{"formula": "Si (approximate value)", "source": "experimental", "work function [eV]": 4.6}
{"formula": "Ni", "source": "experimental", "work function [eV]": 5}
{"formula": "C (graphite)", "source": "experimental", "work function [eV]": 4.8}
{"formula": "Ta (Im-3m, (211) face, bcc)", "source": "experimental", "work function [eV]": 4.4}
{"formula": "Pt (approximate mid-value of reported values)", "source": "experimental", "work function [eV]": 5.7}
{"formula": "LaB6", "source": "experimental", "work function [eV]": 2.5}
{"formula": "Ir (fcc, region (531)-(731))", "source": "experimental", "work function [eV]": 4.9}
{"formula": "SrO", "source": "experimental", "work function [eV]": 2.2}
{"formula": "Pt (approximate, surface-state dependent)", "source": "experimental", "work function [eV]": 5.7}
{"formula": "BaO", "source": "experimental", "work function [eV]": 1.1}
{"formula": "CaB6 (effective Richardson value with fitted prefactor A)", "source": "experimental", "work function [eV]": 2.9}
{"formula": "ThC2", "source": "experimental", "work function [eV]": 3.5}
{"formula": "W (bcc, apparent)", "source": "experimental", "work function [eV]": 4.5}
{"formula": "Ge", "source": "experimental", "work function [eV]": 5}
{"formula": "GaAs (heavily doped p-type, approximate)", "source": "experimental", "work function [eV]": 4.7}
{"formula": "Ag", "source": "experimental", "work function [eV]": 4.5}
{"formula": "Zn (293 K)", "source": "experimental", "work function [eV]": 4.3}
{"formula": "LaB6 (CaB6 type, thermionic emission)", "source": "experimental", "work function [eV]": 2.7}
{"formula": "W ((100) face, 295 K)", "source": "experimental", "work function [eV]": 4.6}
{"formula": "Ag", "source": "experimental", "work function [eV]": 4.5}
{"formula": "W ((211) face, weighted mean of 78 and 295 K measurements)", "source": "experimental", "work function [eV]": 4.9}
{"formula": "W (thermionic electron-gun filament)", "source": "experimental", "work function [eV]": 4.5}
{"formula": "Ru (P63/mmc, hcp, 298 K)", "source": "experimental", "work function [eV]": 4.7}
{"formula": "C (graphite)", "source": "experimental", "work function [eV]": 5}
{"formula": "C ((100) face, diamond)", "source": "experimental", "work function [eV]": 3.7}
{"formula": "Ir (typical value)", "source": "experimental", "work function [eV]": 5.6}
{"formula": "BaB6 (apparent (Richardson) work function)", "source": "experimental", "work function [eV]": 3.5}
{"formula": "In (average over several experimental determinations)", "source": "experimental", "work function [eV]": 3.8}
{"formula": "Ir", "source": "experimental", "work function [eV]": 5.3}
{"formula": "Cs (polycrystal)", "source": "experimental", "work function [eV]": 1.9}
{"formula": "U (approximate)", "source": "experimental", "work function [eV]": 3.5}
{"formula": "TaSi2", "source": "experimental", "work function [eV]": 4.2}